Laboratory data

formula, source, refractive index
"Be3Al2Si6O18 (at 589 nm, beryl, natural emerald, Chivor, Colombia, along c)", experimental, 1.571
"MgAl2(PO4)2(OH)2(H2O)8 (P-1, at 589 nm, gordonite, greatest principal value)", experimental, 1.558
"CsCl (Fm-3m, at 589 nm, B1, high-temperature form)", experimental, 1.534
"NaCaB5O6(OH)6(H2O)5 (P-1, at 589 nm, ulexite, middle principal value)", experimental, 1.505
"FeCs(SO4)2(H2O)12 (at 589 nm, 298 K)", experimental, 1.4839
"Al3(PO4)2(OH)3(H2O)5 (Pnma, at 589 nm, wavellite, greatest principal value)", experimental, 1.552
"MgAlBO4 (Pnma, at 589 nm, sinhalite, greatest principal value)", experimental, 1.705
"NiSeO4(H2O)6 (at 589 nm, tetragonal, along c)", experimental, 1.5125
"GeO2 (at 589 nm, quartz type, along c)", experimental, 1.724
Sc2O3 (cubic), experimental, 1.964
LiF (at 8000 nm), experimental, 1.215
"FeAl2(SO4)4(H2O)22 (P2, at 589 nm, halotrichite, least principal value)", experimental, 1.48
"ZnSe (polycrystal, at 10600 nm, CVD)", experimental, 2.4
"CaSO4(H2O)2 (at 589 nm, least principal value, 298 K)", experimental, 1.521
CoCl2 (at 630 nm), experimental, 1.51
"SrAlF4(OH)(H2O) (at 589 nm, tikhonenkovite, middle principal value)", experimental, 1.456